Bi12GeO20 (I23, drift) by measurement -> electron mobility 0.024 cm²/(V s)
CdSe (P63mc, wurtzite, unintentionally doped) by measurement -> electron mobility 650 cm²/(V s)
Mg2Si (300 K) by measurement -> electron mobility 405 cm²/(V s)
CuInSe2 (n-type, Hall, 250 K) by measurement -> electron mobility 1250 cm²/(V s)
InP (film, high-purity MOCVD epilayer, Hall, 77 K) by measurement -> electron mobility 300000 cm²/(V s)
CdS (P63mc, wurtzite, 298 K) by measurement -> electron mobility 390 cm²/(V s)
GaP (F-43m, zincblende, donor density about 1e15 cm-3, 77 K) by measurement -> electron mobility 2800 cm²/(V s)
InAs0.07Sb0.93 (film, 4.3e+15 carriers per cm³, n-type, recrystallized 3.5 um film, Hall, 77 K) by measurement -> electron mobility 110000 cm²/(V s)
CdIn2Se4 (P-42m, n-type, rough guide value, 298 K) by measurement -> electron mobility 22 cm²/(V s)
SiC (4H, 300 K) by measurement -> electron mobility 950 cm²/(V s)
SnO2 (n-type) by measurement -> electron mobility 250 cm²/(V s)
GaAs (film, 2.5e+18 carriers per cm³, n-type, Ge-doped, amphoteric dopant) by measurement -> electron mobility 1000 cm²/(V s)
SiC (alpha, wurtzite, 300 K) by measurement -> electron mobility 500 cm²/(V s)
GaN (film, 3.7e+18 carriers per cm³, n-type, Si-doped epitaxial film on sapphire, Hall) by measurement -> electron mobility 234 cm²/(V s)
Ag (Hall, 298 K) by measurement -> electron mobility 56.3 cm²/(V s)
ZnTe (zincblende, 300 K) by measurement -> electron mobility 340 cm²/(V s)
Ag9GaSe6 (high-temperature phase, approximate) by measurement -> electron mobility 860 cm²/(V s)
Ga0.47In0.53As (film, 1.6e+15 carriers per cm³, epilayer on InP, MOVPE in nitrogen carrier gas, 77 K) by measurement -> electron mobility 99000 cm²/(V s)
SiC (F-43m, film, 7e+16 carriers per cm³, 3C, n-type, undoped, CVD, Hall) by measurement -> electron mobility 500 cm²/(V s)
Fe3O4 (3.5e+21 carriers per cm³, inverse spinel, very pure synthetic crystal, Hall) by measurement -> electron mobility 0.45 cm²/(V s)
ZnO (film, 8e+20 carriers per cm³, Al-doped, CVD, Hall) by measurement -> electron mobility 35 cm²/(V s)
CuBr by measurement -> electron mobility 30 cm²/(V s)
Si (saturation region, phonon-limited, 300 K) by measurement -> electron mobility 1500 cm²/(V s)
GaSb (lightly doped, 300 K) by measurement -> electron mobility 4000 cm²/(V s)
GaAs (donor density 1e16 cm-3) by measurement -> electron mobility 6500 cm²/(V s)
SiC (P63mc, 9e+19 carriers per cm³, 6H, n-type, sublimation-grown bulk) by measurement -> electron mobility 14 cm²/(V s)
ZnSe (2.6e+16 carriers per cm³, n-type, Al-doped) by measurement -> electron mobility 365 cm²/(V s)
AgCl (50 K) by measurement -> electron mobility 2600 cm²/(V s)
Al (Hall) by measurement -> electron mobility 13 cm²/(V s)
Ge (pure material, phonon-limited, 300 K) by measurement -> electron mobility 3900 cm²/(V s)
PbTe (3.4e+17 carriers per cm³, n-type, degenerate, Hall, 4.2 K) by measurement -> electron mobility 1750000 cm²/(V s)
Al0.22Ga0.78As (film, 8.8e+15 carriers per cm³, MBE, Si-doped, grown at 780 C, V/III 2.3, Hall, 298 K) by measurement -> electron mobility 3520 cm²/(V s)